Values from experiment

Cu2S (chalcocite, orthorhombic cell, Z = 96) by measurement -> unit cell a = 11.88 Å, c = 13.49 Å
AgInS2 (I-42d, chalcopyrite, L.T., 298 K) by measurement -> unit cell a = 5.83 Å, c = 11.19 Å